Values from experiment

formula & method & formation enthalpy [kJ/mol] \\
\hline
U3Si2 (tetragonal) & experiment & -170.3 \\